According to lab measurements, Ag2F (for Ag-F) has a bond length of 2.45 Å.